K2Cu2Sn2Se6 is a semiconductor with a band gap of 1.04 eV.

The band gap of KPb2Cl5 is about 4.79 eV.

KCeSe4 is a semiconductor with a band gap of 1.59 eV.

The conduction band of KH2PO4 lies 7.0 eV above its valence band.